Experiments find that MgSiO3 (perovskite (orthorhombic), 298 K) has an elastic constant C33 of 435 GPa. Experiment gives Ti (P63/mmc, hcp, 298 K) an elastic constant C33 of 183 GPa. Experiments find that MgSiO3 (perovskite, 295 K) has an elastic constant C33 of 435 GPa. Experiment gives Be (P63/mmc, α, hcp) an elastic constant C33 of 357 GPa. Experiments find that Ti (hexagonal, 298 K) has an elastic constant C33 of 181 GPa. Experiments find that KH2PO4 (tetragonal, 298 K) has an elastic constant C33 of 57 GPa. Experiment gives AgGaS2 (tetragonal, 298 K) an elastic constant C33 of 76 GPa. Experiments find that SiC (P63mc, 6H, 70 to 300 K) has an elastic constant C33 of 564 GPa. Experiment gives AlN (film) an elastic constant C33 of 395 GPa. Experiment gives Al2O3 (sapphire) an elastic constant C33 of 502 GPa. Experiment gives K2Pt(CN)4Br0.3(H2O)3 (first sound, protonated, tetragonal, 290 K) an elastic constant C33 of 34 GPa. Experiment gives Lu an elastic constant C33 of 81 GPa.